Values from experiment

[experimental] K2UF6 (for U-F): bond length = 2.347 Å
[experimental] YbF3 (YF3 type, single value for 9-fold coordination, for Yb-F): bond length = 2.3 Å